Reported measurements

[lab-measured] La0.8Ca0.2MnO3 (20 K): magnetic order = ferromagnetic
[lab-measured] SmFeO3 (Pnma, weak ferromagnetic moment): magnetic order = antiferromagnetic
[lab-measured] HoRh4B4: magnetic order = ferromagnetic
[lab-measured] Rb2Fe0.92In0.08Cl5(H2O): magnetic order = antiferromagnetic
[lab-measured] YbPd (Pm-3m, polycrystal, CsCl-type): magnetic order = antiferromagnetic
[lab-measured] ErRh4B4 (reentrant superconductor, normal below Curie temperature): magnetic order = ferromagnetic
[lab-measured] GdBa2Cu3O7 (Gd sublattice, superconducting sample, oxygen content printed as 6-delta): magnetic order = antiferromagnetic
[lab-measured] CoO (at low temperatures): magnetic order = antiferromagnetic
[lab-measured] CrPt: magnetic order = antiferromagnetic
[lab-measured] MnAu2 (polycrystal, metamagnetic, ferromagnetic in strong fields): magnetic order = antiferromagnetic
[lab-measured] MnTe2 (Pa-3, pyrite, first type (AF1) ordering): magnetic order = antiferromagnetic
[lab-measured] BaTbO3 (polycrystal, perovskite, G-type): magnetic order = antiferromagnetic
[lab-measured] Fe2TeO6: magnetic order = antiferromagnetic
[lab-measured] Ho3Ga5O12 (Ia-3d, powder, garnet, six-sublattice, hyperfine-induced nuclear-electronic order, 0.04 K): magnetic order = antiferromagnetic
[lab-measured] NiCl2 (ferromagnetic layers coupled antiferromagnetically): magnetic order = antiferromagnetic
[lab-measured] Zn0.95Co0.05O (film, 298 K): magnetic order = ferromagnetic